Measured properties

Sb (R-3m, A7) was studied experimentally, and its density equals 6.686 g/cm³. As measured, SnP2O3Cl8 (P-1, X-ray density) is found to have a density of 2.52 g/cm³. As measured, SnO (specific gravity, calcined at 300 C, 273 K) is found to have a density of 6.4465 g/cm³. As measured, CsIBr2 (orthorhombic) is found to have a density of 4.25 g/cm³. Se (trigonal (γ-Se)) was studied experimentally, and its density equals 4.8 g/cm³. As measured, Pb2Pd(SeO3)2Cl2 (monoclinic, calculated from X-ray cell) is found to have a density of 5.897 g/cm³. CaLa2S4 (I-43d, Th3P4 type) was studied experimentally, and its density equals 4.48 g/cm³. As measured, C (Fd-3m, diamond, natural diamond, 298 K) is found to have a density of 3.5 g/cm³. As measured, V (given as specific gravity) is found to have a density of 6.11 g/cm³. As measured, Pb4Sn4FeSb2S13 (incaite) is found to have a density of 5.75 g/cm³. As measured, Mg (hcp, 298 K) is found to have a density of 1.7 g/cm³. AuIn2 (Au fcc / In sc) was studied experimentally, and its density equals 10.3 g/cm³. As measured, Fe (α, electrolytic iron with 0.02% C) is found to have a density of 7.876 g/cm³. NiSeO3(H2O)2 (P21/c, ahlfeldite, measured specific gravity) was studied experimentally, and its density equals 3.37 g/cm³. Ga (orthorhombic (α), 293 K) was studied experimentally, and its density equals 5.91 g/cm³. As measured, BaMn2FeOSi2O7(OH) (C2/m, ericssonite, calculated from cell) is found to have a density of 4.38 g/cm³. GaAs (lightly doped, 300 K) was studied experimentally, and its density equals 5.32 g/cm³. SiO2 (amorphous) was studied experimentally, and its density equals 2.205 g/cm³. Ti7.07S12 (R-3m, 12R, X-ray density) was studied experimentally, and its density equals 3.46 g/cm³. As measured, ZnS (β, hexagonal 6mm) is found to have a density of 4.1 g/cm³. CaFeSi2O6 (C2/c, hedenbergite) was studied experimentally, and its density equals 3.54 g/cm³. TiO2 (P42/mnm, rutile) was studied experimentally, and its density equals 4.28 g/cm³. Ag0.976Cd0.024 was studied experimentally, and its density equals 10.43 g/cm³. CsBr (180 K) was studied experimentally, and its density equals 4.5069 g/cm³. As measured, CoSO4(H2O)7 (bieberite) is found to have a density of 1.96 g/cm³. As measured, U4O9 (298 K) is found to have a density of 11.19 g/cm³. Rb4Sn5P4Se20 (trigonal, X-ray density) was studied experimentally, and its density equals 4.666 g/cm³. CuFe2S3 (cubanite) was studied experimentally, and its density equals 4.04 g/cm³. UB4 was studied experimentally, and its density equals 9.4 g/cm³. TiO2 (amorphous, film, reactive ion plated, 286 nm thick, 180 C substrate) was studied experimentally, and its density equals 3.8 g/cm³. Pb2As2S5 (dufrénoysite) was studied experimentally, and its density equals 5.41 g/cm³. As measured, Ca5(PO4)3F (P63/m, fluorapatite, X-ray density) is found to have a density of 3.199 g/cm³.